Reported measurements

According to lab measurements, NH4ClO4 (solid, 298 K) has a formation enthalpy of -296 kJ/mol.
According to lab measurements, ZrBr2 has a formation enthalpy of -418 kJ/mol.
In the laboratory, Ca2MgSi2O7 (akermanite, 298 K) shows a formation enthalpy of -3865.6 kJ/mol.
In the laboratory, AgZn (298 K) shows a formation enthalpy of -14.2 kJ/mol.
In the laboratory, NaHSO4 (P-1, triclinic, 298 K) shows a formation enthalpy of -1105 kJ/mol.
According to lab measurements, CaCO3 (limestone (calcite), 298.15 K) has a formation enthalpy of -1206.9 kJ/mol.
According to lab measurements, TiO2 (amorphous, 298 K) has a formation enthalpy of -879 kJ/mol.
In the laboratory, ZnS (298 K) shows a formation enthalpy of -200.8 kJ/mol.
In the laboratory, Ca3Al2Si3O12 (grossular, 298 K) shows a formation enthalpy of -6640 kJ/mol.
According to lab measurements, VO2Cl (298 K) has a formation enthalpy of -766.7 kJ/mol.
In the laboratory, Ba(ClO3)2(H2O) (298 K) shows a formation enthalpy of -1066.5 kJ/mol.
According to lab measurements, CaAl4O7 (grossite, 298 K) has a formation enthalpy of -3999 kJ/mol.
In the laboratory, PbBr2 (PbCl2 type) shows a formation enthalpy of -279 kJ/mol.
According to lab measurements, Mg4Al8Si2O20 (sapphirine, 298 K) has a formation enthalpy of -11005 kJ/mol.
In the laboratory, BaO (Fm-3m, rocksalt, 298 K) shows a formation enthalpy of -558.6 kJ/mol.
According to lab measurements, CaAl2Si2O8(H2O)2 (298 K) has a formation enthalpy of -4858.5 kJ/mol.
According to lab measurements, Fe0.947O (wüstite, 298 K) has a formation enthalpy of -266.9 kJ/mol.
In the laboratory, CaCN2 (298 K) shows a formation enthalpy of -352 kJ/mol.
According to lab measurements, CaH2 has a formation enthalpy of -192.5 kJ/mol.
According to lab measurements, NaAlSi3O8 (analbite, 298.15 K) has a formation enthalpy of -3924.2 kJ/mol.
In the laboratory, SrCO3 (strontianite, 298 K) shows a formation enthalpy of -1225.8 kJ/mol.
According to lab measurements, KBO2 (hexagonal, 298 K) has a formation enthalpy of -995 kJ/mol.
In the laboratory, AgNO3 (298 K) shows a formation enthalpy of -123.79 kJ/mol.
According to lab measurements, ZrI3 (298 K) has a formation enthalpy of -397.48 kJ/mol.